Measured properties

| composition | melting point [°C], measured |
|---|---|
| Lu2SiO5 (Ce-doped scintillator) | 2150 |
| MnBr2(H2O)4 (with some decomposition) | 64 |
| LaCl3 (dehydrated hydrate, under nitrogen) | 851 |
| TaC (fcc) | 3990 |